Laboratory data

Measurements on Cr0.639Ti0.361 (Fd-3m, C15 Laves, Ti-rich edge of phase field, in diffusion couple) yield a thermal conductivity of 20 W/(m K). By experiment, one obtains for SrF2 (300 K) a thermal conductivity of 8.1 W/(m K). By experiment, one obtains for Sn (along c, 200 K) a thermal conductivity of 57 W/(m K). Measurements on Al0.9456Mg0.0544 (at solidus, along solidification direction, 853 K) yield a thermal conductivity of 156 W/(m K). By experiment, one obtains for U (873 K) a thermal conductivity of 41 W/(m K). Measurements on Ag (Fm-3m, fcc, 273 K) yield a thermal conductivity of 418 W/(m K). Measurements on Pb10(VO4)6I2 (ceramic, apatite, hot-pressed, 82% dense, 523 K) yield a thermal conductivity of 0.78 W/(m K). By experiment, one obtains for Ba8Ga15.7Zn0.07Sn30.3 (I-43m, clathrate-VIII, 298 K) a thermal conductivity of 0.75 W/(m K). By experiment, one obtains for Mo (300 K) a thermal conductivity of 138 W/(m K). Measurements on Pd (373 K) yield a thermal conductivity of 76 W/(m K). Measurements on Mg2SiO4 (forsterite, Cr4+-doped laser crystal) yield a thermal conductivity of 8 W/(m K). Measurements on Zr yield a thermal conductivity of 24 W/(m K). By experiment, one obtains for Ga2O3 (β, undoped, Czochralski-grown, along [010], 298 K) a thermal conductivity of 25 W/(m K). Measurements on Al2O3 (corundum, average of literature measurements, mostly 20-35 C, 298 K) yield a thermal conductivity of 26 W/(m K). Measurements on TiB2 (ceramic, 773 K) yield a thermal conductivity of 64 W/(m K). Measurements on SiO2 (quartz, in the basal plane, 273 K) yield a thermal conductivity of 6.8 W/(m K). Measurements on SiC (ceramic, hot isostatically pressed, 293 K) yield a thermal conductivity of 120 W/(m K). By experiment, one obtains for SiN1.1 (amorphous, film, low-stress LPCVD nitride, microscale sample) a thermal conductivity of 3.2 W/(m K). By experiment, one obtains for SiC (773 K) a thermal conductivity of 26 W/(m K). By experiment, one obtains for Na (Im-3m, bcc, 293 K) a thermal conductivity of 134 W/(m K). Measurements on Ge (n-type doped, substrate measured beneath Ge:Mn film, 320 K) yield a thermal conductivity of 58 W/(m K). By experiment, one obtains for Gd (in the basal plane, 300 K) a thermal conductivity of 10 W/(m K). Measurements on Cs (solid at its melting point) yield a thermal conductivity of 36 W/(m K). By experiment, one obtains for BeO (ceramic, sintered, 3.5% porosity, 1473 K) a thermal conductivity of 15 W/(m K).